Experimental results

compound, source, breakdown field [MV/cm]
"SiO2 (amorphous, fused silica, opaque fused silica ware, may contain bubbles)", experimental, 0.25
"BeO (ceramic, sintered, density 2.8 g/cm3)", experimental, 0.15
GaN, experimental, 2.6
ZrO2 (typical dielectric strength of material), experimental, 0.05
"Ta2O5 (film, anodic 2200 A film, evaporated Cu counterelectrode, onset of current increase)", experimental, 3.64
Ga2O3, experimental, 3.8
"BN (polycrystal, hexagonal, pyrolytic (CVD), in oil, 298 K)", experimental, 6
"Al0.45Y1.55O3 (film, approximate, solution-processed, annealed at 400 C, 35-40 nm thick)", experimental, 5
"SiO2 (amorphous, film, deposited from TEOS)", experimental, 10
"SiO2 (amorphous, film, deposited from SiCl2H2 + N2O at 900 C, contains some Cl)", experimental, 10
TiO2 (film), experimental, 0.2
"Al2O3 (ceramic, 99.6% alumina)", experimental, 0.22
"NaF (at 1060 nm, optical breakdown, 30 ps Nd:YAG laser pulses)", experimental, 10.77
"SiO2 (amorphous, film, CVD from SiCl2H2 + N2O at 900 °C, contains some Cl)", experimental, 10
"GaN (undoped, 298 K)", experimental, 3.3
"SiO2 (amorphous, film, oxidised deposited Si film on SiC, N2 annealed at 1600 C, hard breakdown)", experimental, 9.8
"GaAs (avalanche, doped, doping level misprinted in source, 298 K)", experimental, 0.42
InP, experimental, 0.3
"KAl3Si3O10(OH)2 (muscovite, 0.002 cm thick, 293 K)", experimental, 10.1
"ZrO2 (film, anodic oxide)", experimental, 4
"KF (rms optical field, 30 ps laser pulses, bulk)", experimental, 8.34
"SiC (F-43m, 3C)", experimental, 1
"Ga2O3 (film, β, 42 nm oxide grown on p-GaN by bias-assisted photoelectrochemical oxidation, annealed at 700 C in O2, accumulation bias, 298 K)", experimental, 3.7
Si (critical field in power devices), experimental, 0.2